Values from experiment

compound	diffusion prefactor D0 (measured) [cm²/s]
Co (ferromagnetic, 808 C to Curie point, for Zn)	0.12
NaBr (for Br, 633 to 953 K)	50
ZrC (reactive diffusion forming the carbide, for C, 2273 to 3073 K)	0.95
Ta (dilute limit, above 250 K, for H)	0.00042